Measured properties

| formula | Seebeck coefficient [μV/K], experimental |
|---|---|
| Pu (ε, approximate) | 4 |